compound, source, density [g/cm³]
"NaCl (cubic, 298 K)", measured, 2.2
"ThTe (Pm-3m, CsCl type)", measured, 11